Reported measurements

According to lab measurements, Zr0.9Sc0.2O2.1 (for O) has an activation energy of ionic conduction of 14.9 kcal/mol. In the laboratory, KH2PO4 (low-temperature regime, for H, along c) shows an activation energy of ionic conduction of 12.65 kcal/mol. In the laboratory, Li(N2H5)SO4 (for H, along c, 293 to 423 K) shows an activation energy of ionic conduction of 19.6 kcal/mol. According to lab measurements, Zr0.852Sc0.148O1.926 (independent of oxygen pressure, 1 to 1e-15 atm, for O) has an activation energy of ionic conduction of 15.2 kcal/mol. In the laboratory, CuTeBr (for Cu, 298 K) shows an activation energy of ionic conduction of 11.7 kcal/mol.